How wide is the bandgap in Ba₃Si₆O₁₂N₂? It's about 5.25 eV. How wide is the bandgap in Ag₂BaGeSe₄? It's approximately 1.57 eV.